Values from experiment

| composition | size of the valence band offset [eV], measured |
|---|---|
| CdS (amorphous Ge on cleaved CdS, with Ge, Ge's edge is higher) | 1.75 |